Experimental results

Pb8Na2(VO4)6 (P63/m, apatite) by measurement -> unit cell a = 10.059 Å, c = 7.33 Å